PrAu0.6Ga3.4 (I4/mmm, Al4Ba type) | lab-measured | unit cell a = 4.33 Å, c = 10.52 Å
K3As (P63/mmc, D0_18) | lab-measured | unit cell a = 5.78 Å, c = 10.22 Å
SeNiO3 (powder, orthorhombic perovskite, 298 K) | lab-measured | unit cell a = 5.88 Å, b = 7.52 Å, c = 4.94 Å
Ce (α (fcc)) | lab-measured | unit cell a = 4.85 Å
CdSb (orthorhombic) | lab-measured | unit cell a = 6.47 Å, b = 8.25 Å, c = 8.53 Å
Pb0.985K0.015Te0.70Se0.25S0.05 | lab-measured | unit cell a = 6.35 Å
AlN (F-43m, zincblende) | lab-measured | unit cell a = 4.35 Å
LaSrCrO4 (I4/mmm, K2NiF4 type) | lab-measured | unit cell a = 3.85 Å, c = 12.5 Å
NiFe2Al (Fm-3m, L2_1) | lab-measured | unit cell a = 5.76 Å
Sr10(GeO4)3(SO4)3F2 (hexagonal) | lab-measured | unit cell a = 9.9 Å, c = 7.39 Å
Cs0.25MoO3 (x approximately 0.25) | lab-measured | unit cell a = 6.42 Å, b = 7.54 Å, c = 8.17 Å
Mn3Ga (P63/mmc, film, D0_19, sputtered film on Pt (111)) | lab-measured | unit cell c = 4.38 Å
La2MgMnO6 (Pm-3m) | lab-measured | unit cell a = 3.88 Å
Ag2Se (α, orthorhombic) | lab-measured | unit cell b = 7.07 Å
O2 (α) | lab-measured | unit cell a = 5.38 Å, b = 3.42 Å, c = 4.24 Å
Ti0.998915O0.001085 (P63/mmc, α (cph), dilute O solid solution, 294 K) | lab-measured | unit cell a = 2.95 Å, c = 4.68 Å